composition, source, superconducting temperature [K]
"V0.74Ga0.26 (Pm-3n, polycrystal, β, Cr3Si type, quenched after homogenization at 1150 C)", experimental, 15.8
"MgB2 (film, approximate, MBE film grown near 250 C, low crystallinity)", experimental, 35